Laboratory data

Mg1.853Fe0.147SiO4 (Pnma, at 589 nm, olivine, natural crystal, Fe includes minor Mn, least principal value) | measured | refractive index 1.6507
CaMn4Si5O15 (at 589 nm, rhodonite, middle principal value) | measured | refractive index 1.731
Ca4Al2O6Br2(H2O)8 (at 589 nm, along c) | measured | refractive index 1.558
LiNbO3 (at 633 nm, in the basal plane) | measured | refractive index 2.28
CuCl (F-43m, at 550 nm, sphalerite) | measured | refractive index 1.93
InP (F-43m, at 413.3 nm, zincblende) | measured | refractive index 4.395
NaI (at 589 nm, cubic) | measured | refractive index 1.7745
GaP (at 548 nm, at the band-gap wavelength, 300 K) | measured | refractive index 3.45
ZnTe (at 590 nm, cubic (-43m)) | measured | refractive index 3.1
Ca4MgB12As2O28(H2O)18 (at 589 nm, teruggite, middle principal value) | measured | refractive index 1.528
Y4(SiO4)3 (at 589 nm, least principal value) | measured | refractive index 1.765
CaH4(PO4)2 (at 589 nm, greatest principal value) | measured | refractive index 1.602
CdTe (at 1060 nm, 293 K) | measured | refractive index 2.811
K3Li2Nb5O15 (at 1064 nm, tetragonal tungsten bronze, along c) | measured | refractive index 2.112
Pb2(SO4)O (at 589 nm, lanarkite, monoclinic, mineral data, greatest principal value) | measured | refractive index 2.036
ZnSe (infrared material) | measured | refractive index 2.4
CaCO3 (at 589 nm, calcite, along c) | measured | refractive index 1.48
SiO2 (quartz, along c) | measured | refractive index 1.536
MgO (film, at 550 nm, substrate at 573 K) | measured | refractive index 1.74
Al2(SO4)3(H2O)16 (at 589 nm, alunogen, varies with water content, middle principal value) | measured | refractive index 1.478
Pb3CuCl2O2(OH)2 (at 589 nm, chloroxiphite, greatest principal value) | measured | refractive index 2.25
SiC (at 589 nm, moissanite (α), in the basal plane) | measured | refractive index 2.654
PbBr2 (Pnma, at 589 nm, C23, middle principal value) | measured | refractive index 2.476
YbSiO3 (at 589 nm, least principal value) | measured | refractive index 1.745